Task: give the experimental result for NaBePO4 (beryllonite, given as specific gravity).
Answer: density 2.85 g/cm³

Task: give the experimental result for Na3.7Sn (Pnma, X-ray density).
Answer: density 2.17 g/cm³

Task: give the experimental result for CaCO3 (calcite, 298 K).
Answer: density 2.721 g/cm³

Task: give the experimental result for ZnSO4(H2O).
Answer: density 3.31 g/cm³

Task: give the experimental result for ZnSe (zincblende, 300 K).
Answer: density 5.26 g/cm³

Task: give the experimental result for Cd3As2 (288 K).
Answer: density 6.211 g/cm³

Task: give the experimental result for NaBO2(H2O)4 (triclinic, specific gravity).
Answer: density 1.743 g/cm³

Task: give the experimental result for HgTl2SnS4 (tetragonal, calculated from X-ray cell).
Answer: density 6.876 g/cm³

Q: What density has been measured for Cu3Fe4(VO4)6 (Pnma, lyonsite, calculated from X-ray cell)?
A: 4.215 g/cm³.

Task: give the experimental result for K2SiO3 (orthorhombic).
Answer: density 2.417 g/cm³

Task: give the experimental result for PbTeCl2 (kolarite, calculated from X-ray cell).
Answer: density 8.99 g/cm³

Q: What density has been measured for ZrSiO4 (zircon, natural, 1.61 wt% HfO2)?
A: 4.6 g/cm³.

Task: give the experimental result for Mg1.82Fe0.18SiO4 (olivine, 298 K).
Answer: density 3.325 g/cm³

Q: What density has been measured for AgAlS2 (I-42d, chalcopyrite)?
A: 3.94 g/cm³.

Task: give the experimental result for Cu8Bi12S22 (C2/m, hodrushite, calculated from X-ray cell).
Answer: density 6.451 g/cm³

Task: give the experimental result for SiC (P63mc, 6H, calculated from cell).
Answer: density 3.21 g/cm³

Q: What density has been measured for TaO2 (tetragonal)?
A: 10 g/cm³.

Q: What density has been measured for PbO (litharge, 300 K)?
A: 9.334 g/cm³.

Q: What density has been measured for NiSb2(OH)12(H2O)6 (bottinoite, calculated from X-ray cell)?
A: 2.81 g/cm³.

Q: What density has been measured for Mn13SbSi2O24 (P31m, långbanite, from specific gravity)?
A: 4.9 g/cm³.

Q: What density has been measured for Be3Al2(SiO3)6 (beryl, morganite variety)?
A: 2.8 g/cm³.

Task: give the experimental result for Ti (given as specific gravity).
Answer: density 4.49 g/cm³

Q: What density has been measured for H2SeO4(H2O) (Pbca, orthorhombic)?
A: 2.67 g/cm³.

Task: give the experimental result for LiNO3 (given as specific gravity).
Answer: density 2.38 g/cm³

Q: What density has been measured for SiO2 (quartz, approximate, natural mineral)?
A: 2.65 g/cm³.

Task: give the experimental result for Pb0.47Sn0.53Te (Fm-3m, NaCl structure).
Answer: density 7.35 g/cm³

Task: give the experimental result for Tb (Cmcm, α′ orthorhombic (α′Dy type), 220 K).
Answer: density 8.219 g/cm³

Task: give the experimental result for CaHPO4 (monetite, triclinic, calculated from X-ray cell, 298 K).
Answer: density 2.89 g/cm³

Q: What density has been measured for Fe2SiO4 (Fd-3m, γ (ringwoodite), 298 K)?
A: 4.848 g/cm³.

Task: give the experimental result for LiK2BP2O8 (monoclinic, from X-ray cell).
Answer: density 2.632 g/cm³

Task: give the experimental result for VN (Fm-3m, B1).
Answer: density 6.11 g/cm³

Q: What density has been measured for ZrSiO4 (zircon, theoretical density)?
A: 4.56 g/cm³.